Reported measurements

compound	work function (measured) [eV]
LaB6 (thermionic emitter, approximate)	2.7
Nb	4.3
Au (film, gate electrode)	5.3
SrRuO3 (approximate value)	5.3
Rb	2.15
Au (clean surface)	5.2
Re (P63/mmc, hcp)	4.72
Nb (Im-3m, (001) face, bcc)	4.02